Experimental results

As measured, Mg (hexagonal) is found to have an elastic constant C12 of 26 GPa.
(ZrO2)0.8448(Y2O3)0.1552 (cubic, 473 K) was studied experimentally, and its elastic constant C12 equals 107.3 GPa.